According to lab measurements, NaAl3Si3O10(OH)2 (paragonite-2M1, 298 K) has a monoclinic angle β of 94.4 °.